In the laboratory, PbF2 (Fm-3m, fluorite, low-temperature limit) shows a Debye temperature of 230 K.

In the laboratory, Al (mostly from low-temperature calorimetry) shows a Debye temperature of 428 K.

In the laboratory, Na (fit at T near theta/2, calorimetric) shows a Debye temperature of 150 K.

According to lab measurements, B2O3 (amorphous, low-temperature limit, elastic) has a Debye temperature of 271 K.

In the laboratory, Si (Fd-3m, diamond structure) shows a Debye temperature of 645 K.

According to lab measurements, LaIn3 (Pm-3m, AuCu3 type, Bloch-Grüneisen fit to resistivity, resistivity) has a Debye temperature of 153 K.

In the laboratory, MoSi2 (from fit to resistivity curve, along [110], resistivity) shows a Debye temperature of 580 K.

In the laboratory, PbTe (elastic) shows a Debye temperature of 136 K.

According to lab measurements, Si (below 5 K, after fast-neutron irradiation, unannealed, calorimetric) has a Debye temperature of 637 K.

In the laboratory, Be (P63/mmc, hcp, calorimetric, 298 K) shows a Debye temperature of 1030 K.

In the laboratory, Sr (low temperature) shows a Debye temperature of 147 K.

In the laboratory, Al (elastic) shows a Debye temperature of 414 K.